Values from experiment

Researchers measured Li2ZrO3 (theoretical density, 298 K) and found that its density is 4150 kg/m³.
When Mg (P63/mmc, hcp, 293 K) is measured, the density is 1738 kg/m³.